[measured] ZnO (n-type, highest reported value, with Ta, 300 K): Schottky barrier for electrons = 0.3 eV
[measured] GaAs (n-type, polycrystalline silicide contact, with WSi0.6): Schottky barrier for electrons = 0.7 eV
[measured] SiO2 (amorphous, film, thermally grown oxide, with Mg): Schottky barrier for electrons = 2.4 eV
[measured] Ga2O3 (C2/m, film, (001) face, β, with Ni): Schottky barrier for electrons = 1.35 eV